Experimental results

compound & method & piezoelectric coefficient d33 [pC/N] \\
\hline
Ba0.92Ca0.08Ti0.95Zr0.05O3 (ceramic, poled ceramic) & experiment & 365 \\
K0.95Li0.05Ta0.61Nb0.39O3 (tetragonal perovskite, near the cubic-tetragonal phase boundary) & experiment & 431 \\
Na0.5K0.5NbO3 (ceramic, poled, 298 K) & experiment & 127 \\
SrBi4Ti4O15 (ceramic, Aurivillius, approximate value, undoped) & experiment & 10 \\
Bi0.5(Na0.7K0.2Li0.1)0.5TiO3 (ceramic, 298 K) & experiment & 231 \\
AlN (film, effective, converse effect, MBE film) & experiment & 5.1 \\
Bi0.44Pb0.56Sc0.25Ga0.19Ti0.56O3 (ceramic, perovskite) & experiment & 151 \\
BaTiO3 (ceramic, poled, derived from measured e and cE) & experiment & 190.4 \\
Pb(Zr0.4Ti0.6)O3 (film, effective, epitaxial c-axis film clamped by SrTiO3 substrate, along c) & experiment & 45 \\
PbZr0.57Ti0.43O3 (ceramic, sintered in oxygen, poled at 4 MV/m) & experiment & 125 \\
(Pb(Mg0.3333Nb0.6667)O3)0.67(PbTiO3)0.33 (ceramic, randomly oriented ceramic) & experiment & 640 \\
BaTiO3 (ceramic, thickness mode) & experiment & 150 \\
BaZr0.2Ti0.8O3 (ceramic, SPS at 1100 C, annealed at 1300 C) & experiment & 126 \\
KNbO3 (ceramic, poled, over 97% dense, 298 K) & experiment & 105 \\
(Pb0.85Nd0.10)(Ti0.99Mn0.01)O3 (ceramic, perovskite, poled, 298 K) & experiment & 56.8 \\
(K0.5Na0.5NbO3)0.995(BaTiO3)0.005 (ceramic) & experiment & 85 \\
BaTiO3 (ceramic, sintered with LiF, 0.025 at% excess Ba) & experiment & 340 \\
PbMg0.2233Nb0.4467Ti0.33O3 (rhombohedral, single domain state) & experiment & 190 \\
PbNb2O6 (thickness mode, approximate) & experiment & 85 \\
Ba0.77Ca0.23TiO3 & experiment & 130 \\
PbNb2O6 (ceramic, K-tungsten bronze, orthorhombic, poled) & experiment & 85 \\
PbZr0.4Ti0.6O3 (film, effective, substrate-clamped, zero DC field, epitaxial film on SrTiO3 (100), along c) & experiment & 44.2 \\
(Bi0.5Na0.5)0.94Ba0.06TiO3 (ceramic) & experiment & 117 \\
Na0.5Bi4.5Ti4O15 (0.5 wt% CeO2 added) & experiment & 28 \\